Values from experiment

Q: What density has been measured for Na5K1.5Ca(Al6Si6O24)(SO4)(OH)0.5(H2O) (alloriite, calculated from X-ray cell)?
A: 2.358 g/cm³.

Q: What density has been measured for Fe3(PO4)2(H2O)8 (vivianite)?
A: 2.7 g/cm³.